Reported measurements

## UAl8Fe4 (I4/mmm, ThMn12 type)
Measured results
density: 5.8 g/cm³

## KBH4
Measured results
density: 1.2 g/cm³

## Ho6Pb2Se11 (orthorhombic, calculated from X-ray cell)
Measured results
density: 7.4 g/cm³

## Ge8Sb2Te6Se5 (amorphous)
Measured results
density: 5.6 g/cm³

## HfW2 (Fd-3m, Cu2Mg type)
Measured results
density: 17 g/cm³

## Ru (293 K)
Measured results
density: 12 g/cm³

## CaSiO3 (parawollastonite, 298 K)
Measured results
density: 2.9 g/cm³

## Tm
Measured results
density: 9.3 g/cm³

## Co
Measured results
density: 8.8 g/cm³

## Si3N4 (P31c, α, X-ray density)
Measured results
density: 3.2 g/cm³

## FeTe2 (frohbergite)
Measured results
density: 8.1 g/cm³

## KN3
Measured results
density: 2 g/cm³

## Fe3(OH)3(PO4)2 (Pbcn, kryzhanovskite, calculated from X-ray cell)
Measured results
density: 3.4 g/cm³

## Co2Si (Pnma, C23)
Measured results
density: 7.4 g/cm³

## AlSb (specific gravity 16/4 C, 289 K)
Measured results
density: 4.2 g/cm³

## Al (413.2 K)
Measured results
density: 2.7 g/cm³

## Se (β, brown, monoclinic, 293 K)
Measured results
density: 4.5 g/cm³

## (ZrO2)0.97(Y2O3)0.03 (ceramic, tetragonal, hot isostatically pressed, about 0% porosity, contains some HfO2)
Measured results
density: 6 g/cm³

## U (Cmcm, α, 298 K)
Measured results
density: 19 g/cm³

## MgCO3 (R-3c, magnesite, from X-ray cell)
Measured results
density: 3 g/cm³

## CaSO4(H2O)2 (gypsum, specific gravity 60/60 F, 289 K)
Measured results
density: 2.3 g/cm³

## NiAl (Pm-3m, B2)
Measured results
density: 5.9 g/cm³

## MoCl2 (given as specific gravity)
Measured results
density: 3.7 g/cm³

## Cu(UO2)2(AsO4)2(H2O)8 (metazeunerite)
Measured results
density: 3.6 g/cm³